Values from experiment

Measurements on Fe2B yield a pressure derivative of the bulk modulus of 4.4. Measurements on Fe3C (zero-pressure value from fit to data up to 73 GPa, 300 K) yield a pressure derivative of the bulk modulus of 5.2. Measurements on La (isothermal) yield a pressure derivative of the bulk modulus of 1.6. Measurements on GeO2 (P42/mnm, rutile) yield a pressure derivative of the bulk modulus of 6.16. By experiment, one obtains for CsCl (isothermal) a pressure derivative of the bulk modulus of 5.1. By experiment, one obtains for Nd (isothermal, 298 K) a pressure derivative of the bulk modulus of 3.016. Measurements on Fe2O3 (R-3c, hematite, adiabatic bulk modulus, isothermal pressure derivative) yield a pressure derivative of the bulk modulus of 4.53. By experiment, one obtains for C70 (monoclinic (mc), 236 K) a pressure derivative of the bulk modulus of 15.4. Measurements on MgH2 (P42/mnm, rutile type) yield a pressure derivative of the bulk modulus of 3.35. Measurements on H2O (ice I) yield a pressure derivative of the bulk modulus of 5.5. By experiment, one obtains for K (isothermal, 298 K) a pressure derivative of the bulk modulus of 3.98. Measurements on BeS yield a pressure derivative of the bulk modulus of 3.5. Measurements on ZnTe (F-43m, zincblende) yield a pressure derivative of the bulk modulus of 4.7.